Values from experiment

## TlCl (298 K)
Measured results
formation enthalpy: -49.37 kcal/mol

## Co(NH3)6Br3 (298 K)
Measured results
formation enthalpy: -239.7 kcal/mol

## U3O7 (tetragonal, 298 K)
Measured results
formation enthalpy: -818.4 kcal/mol

## Bi2Te3 (298 K)
Measured results
formation enthalpy: -18.8 kcal/mol